Reported measurements

## HoZn2 (powder, 293 K)
Lab-measured results
unit cell: a = 4.456 Å, b = 7.039 Å